Experimental results

La2O3 (298 K) by measurement -> formation enthalpy -1790 kJ/mol
CdF2 (298 K) by measurement -> formation enthalpy -700.4 kJ/mol
Ba(H2PO2)2 (298 K) by measurement -> formation enthalpy -1762.3 kJ/mol
CoCl2 (298 K) by measurement -> formation enthalpy -325.5 kJ/mol